As measured, Al (294.25 K) is found to have a density of 2675 kg/m³.
Cr3C2 (orthorhombic) was studied experimentally, and its density equals 6740 kg/m³.
CuSCN (298 K) was studied experimentally, and its density equals 2843 kg/m³.
As measured, Cu (Fm-3m, fcc, 293 K) is found to have a density of 8960 kg/m³.
As measured, Si3N4 (fiber or whisker reinforcement) is found to have a density of 3100 kg/m³.
As measured, V is found to have a density of 6103 kg/m³.
Zr (343 K) was studied experimentally, and its density equals 6500 kg/m³.
As measured, Al(OH)3 (P21/c, gibbsite, γ, 293 K) is found to have a density of 2420 kg/m³.
GaAs was studied experimentally, and its density equals 5287 kg/m³.
Ni (approximate, 293 K) was studied experimentally, and its density equals 8900 kg/m³.
As measured, Zr (P63/mmc, hcp) is found to have a density of 6506 kg/m³.
CaSO4 (Dy-doped phosphor) was studied experimentally, and its density equals 2960 kg/m³.
As measured, Zn (273 K) is found to have a density of 7176 kg/m³.
OsO4 (295 K) was studied experimentally, and its density equals 4906 kg/m³.
As measured, Al2O3 (film, thin film) is found to have a density of 3135.5 kg/m³.
As measured, B (298 K) is found to have a density of 2460 kg/m³.
S (typical approximate value) was studied experimentally, and its density equals 2000 kg/m³.
Pu (α, 298 K) was studied experimentally, and its density equals 19860 kg/m³.
Tl2CO3 (298 K) was studied experimentally, and its density equals 7110 kg/m³.
Cd2Nd8(SiO4)6O2 (P63/m) was studied experimentally, and its density equals 5800 kg/m³.
Sb (rhombohedral, solid at the melting point) was studied experimentally, and its density equals 6535 kg/m³.
As measured, La (most common modification) is found to have a density of 6170 kg/m³.
C (amorphous, 300 K) was studied experimentally, and its density equals 1950 kg/m³.
As measured, Ni (fcc) is found to have a density of 8907 kg/m³.